Laboratory data

Cu (along [111]) was studied experimentally, and its Young's modulus equals 192 GPa. As measured, TiB2 (polycrystal, fibre) is found to have a Young's modulus of 521 GPa. Al2O3 (sapphire) was studied experimentally, and its Young's modulus equals 385 GPa. As measured, Cu (annealed bulk metal, 298 K) is found to have a Young's modulus of 117 GPa. SiO2 (amorphous) was studied experimentally, and its Young's modulus equals 72 GPa. As measured, CaF2 (Hill average of single-crystal constants, 273.1 K) is found to have a Young's modulus of 111 GPa. As measured, SiC (ceramic, sintered with Al2O3 additive, commercial beta-SiC powder, 1273 K) is found to have a Young's modulus of 385 GPa. As measured, Pb(NbO3)2 (ceramic, poled ceramic, constant field, 298 K) is found to have a Young's modulus of 29 GPa.